{"formula": "MnS2 (pyrite, for Mn)", "source": "experimental", "ordered moment [μB]": 5}
{"formula": "ErFe3(BO3)4 (for Er)", "source": "experimental", "ordered moment [μB]": 5.1}
{"formula": "ErRhSi (Pnma, TiNiSi type, for Er)", "source": "experimental", "ordered moment [μB]": 6.6}
{"formula": "Mn4N0.75C0.25 (fcc, majority-direction sublattice, for Mn)", "source": "experimental", "ordered moment [μB]": 3.52}
{"formula": "Y2Co14B (e site, for Co, 4.2 K)", "source": "experimental", "ordered moment [μB]": 0.66}
{"formula": "RbFeF3 (for Fe)", "source": "experimental", "ordered moment [μB]": 4.6}
{"formula": "Tb3Fe5O12 (garnet, site C1, for Tb, 160 K)", "source": "experimental", "ordered moment [μB]": 2.3}
{"formula": "La0.5Ca0.5MnO3 (Pnma, devitrified CE-type antiferromagnetic phase, same for Mn3+ and Mn4+, cooled in 7 T, warmed in 3 T, for Mn, 100 K)", "source": "experimental", "ordered moment [μB]": 2.02}